Values from experiment

TaCl5 | experimental | heat of fusion 37.263 kJ/mol
AgCl (Fm-3m, rock salt (B1)) | experimental | heat of fusion 12.32 kJ/mol
Hf | experimental | heat of fusion 25.1 kJ/mol
CaTiSiO5 | experimental | heat of fusion 139 kJ/mol
Zn3P2 (tetragonal) | experimental | heat of fusion 58.6 kJ/mol
Au (fcc) | experimental | heat of fusion 12.686 kJ/mol
Ge | experimental | heat of fusion 33.89 kJ/mol
NaCl | experimental | heat of fusion 28.2 kJ/mol
HgBr2 (Cmc21) | experimental | heat of fusion 17.91 kJ/mol
Ga | experimental | heat of fusion 5.607 kJ/mol
GaI3 (orthorhombic) | experimental | heat of fusion 22.2 kJ/mol
Tl2O | experimental | heat of fusion 30.3 kJ/mol
Au (fcc) | experimental | heat of fusion 12.37 kJ/mol
KNO3 | experimental | heat of fusion 10.1 kJ/mol
Rn (at triple point) | experimental | heat of fusion 3.247 kJ/mol
Ne (solid) | experimental | heat of fusion 0.3317 kJ/mol
Cd | experimental | heat of fusion 5.774 kJ/mol
Th | experimental | heat of fusion 13.93 kJ/mol
LiH | experimental | heat of fusion 21.8 kJ/mol
Ar (ccp) | experimental | heat of fusion 1.12 kJ/mol
Al2O3 | experimental | heat of fusion 108.86 kJ/mol
SnS (I) | experimental | heat of fusion 31.59 kJ/mol
LaI3 | experimental | heat of fusion 56.06 kJ/mol
O2 (γ) | experimental | heat of fusion 0.4451 kJ/mol
Ta2O5 | experimental | heat of fusion 120.1 kJ/mol
MgO | experimental | heat of fusion 77.5 kJ/mol
Ar (Fm-3m, cubic close-packed) | experimental | heat of fusion 1.2 kJ/mol
SrCl2 (beta) | experimental | heat of fusion 16.221 kJ/mol
CsI | experimental | heat of fusion 23.59 kJ/mol
K2O | experimental | heat of fusion 27 kJ/mol
MgF2 (sellaite) | experimental | heat of fusion 58.2 kJ/mol
Au | experimental | heat of fusion 13.28 kJ/mol